By experiment, one obtains for InTe (923 K) a density of 5.89 g/cm³. Measurements on FeAl2(PO4)2(OH)3(H2O)7 (sigloite, calculated from X-ray cell) yield a density of 2.36 g/cm³. By experiment, one obtains for BaMg3Al2Si2O10(OH)2 (kinoshitalite) a density of 3.3 g/cm³. By experiment, one obtains for MgCO3(H2O)5 (P21/m, lansfordite, X-ray density from cell) a density of 1.7 g/cm³. Measurements on SrB6O10(H2O)4 (P21/c, tunellite, calculated from X-ray cell) yield a density of 2.381 g/cm³. By experiment, one obtains for Cu6.743In2.725Sb (orthorhombic, X-ray density) a density of 8.723 g/cm³. Measurements on NH4NO3 (γ, orthorhombic, phase stable 32.1-84.2 C, measurement temperature uncertain) yield a density of 1.661 g/cm³. By experiment, one obtains for NbN (Fm-3m, B1 (NaCl)) a density of 8.43 g/cm³. By experiment, one obtains for Na1.25Pd4Si4 (I4/mcm, tetragonal, directly measured, not X-ray density) a density of 5.89 g/cm³. Measurements on NO2ClO4 (solid, given as specific gravity) yield a density of 2.22 g/cm³. Measurements on Ca2SiO4 (P-3m1, powder, α, 1773 K) yield a density of 2.96 g/cm³. By experiment, one obtains for Tb (P63/mmc, hcp) a density of 8.27 g/cm³. Measurements on Zr yield a density of 6.53 g/cm³. Measurements on Sn3SeI4 (tetragonal, calculated from X-ray cell) yield a density of 5.52 g/cm³. By experiment, one obtains for AlO(OH) (boehmite, specific gravity) a density of 3.1 g/cm³. Measurements on AlN (ceramic, sintered with CaO addition, typical value) yield a density of 3.25 g/cm³. Measurements on NaClO4(H2O) (given as specific gravity) yield a density of 2.02 g/cm³. Measurements on Pu (δ', body-centered tetragonal, 738 K) yield a density of 16 g/cm³. Measurements on Na2GeO3 (Cmc21, orthorhombic) yield a density of 3.31 g/cm³. Measurements on Tb yield a density of 8.28 g/cm³. By experiment, one obtains for Na2CO3 a density of 2.539 g/cm³. Measurements on Gd3NiSi2 (Pnma, X-ray density) yield a density of 7.27 g/cm³. Measurements on SrH2 (orthorhombic) yield a density of 3.269 g/cm³. Measurements on (UO2)3(SO4)2(OH)2(H2O)8 (zippeite, monoclinic) yield a density of 3.66 g/cm³. By experiment, one obtains for Pt0.908Ru0.092 (composition converted from wt% Ru) a density of 20.67 g/cm³. By experiment, one obtains for ZnS (P63mc, wurtzite, 298 K) a density of 4.09 g/cm³. Measurements on Mg3Cr2(SiO4)3 (Ia-3d, knorringite (garnet)) yield a density of 3.85 g/cm³. By experiment, one obtains for Tl2SiS3 (triclinic, experimental density) a density of 5.62 g/cm³. Measurements on La(OH)3 yield a density of 4.44 g/cm³. By experiment, one obtains for CaPb3Al2Si10O24(OH)6 (P63/mmc, wickenburgite) a density of 3.85 g/cm³. By experiment, one obtains for Ag0.9267Mg0.0733 (298 K) a density of 9.862 g/cm³. By experiment, one obtains for Ca6(Si2O7)(SiO4)(OH)2 (P-1, dellaite, X-ray density) a density of 2.966 g/cm³.